Experimental results

UO2 (Fm-3m, uraninite, from unit cell) | measured | density 11 g/cm³
Th2N1.5O0.5Sb (I4/mmm, (Na0.25Bi0.75)2O2Cl type) | measured | density 9.5 g/cm³
InBr3 (C2/m) | measured | density 4.7 g/cm³
Zn3TeMo6O24(H2O)20 | measured | density 3.1 g/cm³